Experimental results

Ni (polycrystal, nanocrystalline electrodeposit, grain size 167 nm, quasi-isotropic) | measured | Young's modulus 209.7 GPa
Ti (polycrystal, commercial purity, unalloyed grades, 589 K) | measured | Young's modulus 86.9 GPa
B (amorphous, vapour-deposited fibre on 12 um tungsten wire core) | measured | Young's modulus 379 GPa
Mg65Cu25Tb10 (amorphous) | measured | Young's modulus 51.3 GPa
Si (Fd-3m, diamond cubic, along [100]) | measured | Young's modulus 129 GPa
Ti (773 K) | measured | Young's modulus 80 GPa
Ni (commercially pure Nickel 200) | measured | Young's modulus 204 GPa
Cu0.7Zn0.3 | measured | Young's modulus 100 GPa
Ag (fcc, average) | measured | Young's modulus 75.8 GPa
SiC (ceramic, sintered, 298 K) | measured | Young's modulus 406 GPa
KAl2(AlSi3O10)(OH)2 (muscovite, average value, 298 K) | measured | Young's modulus 56.8 GPa
Cu0.805Zn0.195 (α (fcc), 80-20 brass by weight, annealed, 293 K) | measured | Young's modulus 121 GPa